When RuSr2GdCu2O8 is measured, the Curie temperature is 133 K. Researchers measured La0.67Ba0.33Mn0.95Ti0.05O3 (film, 97 nm epitaxial film on SrTiO3, approximate) and found that its Curie temperature is 234 K. When La0.75Ca0.08Sr0.17Mn0.8Ga0.2O3 is measured, the Curie temperature is 135 K. When Mn0.97Cr0.03CoGe (P63/mmc, polycrystal, Ni2In type, annealed melt-spun ribbon, second-order transition, 0.1 T) is measured, the Curie temperature is 245 K.